[lab-measured] Cs (standard enthalpy of atomization, not 0 K): cohesive energy = 78.2 kJ/mol